Values from experiment

By experiment, one obtains for NH4Cl (rock-salt, distance between ammonium and halide ion centres, for NH4-Cl) a bond length of 3.27 Å.
Measurements on Sc2Cl2N (P-3m1, 1T, for Sc-Cl) yield a bond length of 2.556 Å.
By experiment, one obtains for Ca2CrO4Cl (Pbcm, orthorhombic, longer of two Cr-O distances in distorted tetrahedron, for Cr-O) a bond length of 1.71 Å.
Measurements on Sr2Fe0.95V0.05MoO6 (I4/m, powder, double perovskite, shortest Sr-O(2), 4 bonds, for Sr-O, 300 K) yield a bond length of 2.697 Å.